Experimental results

| formula | band gap [eV], experimental |
|---|---|
| CaTiO3 | 3.4 |
| Mg2Si (cubic, indirect) | 0.78 |
| ZnGeN2 (orthorhombic, direct) | 3.3 |
| SrCu2O2 (approximate, p-type) | 3.3 |
| Sr2ZnSn2OS6 (tetragonal) | 3.52 |
| Fe2SiS4 (direct) | 1.54 |
| NiO | 4.3 |
| AlSb (0 K) | 1.75 |